Li4GeS4
Energy gap: 4.13 eV

Li2ZnGeSe4
Energy gap: 2.5 eV